Measured properties

By experiment, one obtains for Al87Y8Ni5 (amorphous) a Young's modulus of 71 GPa.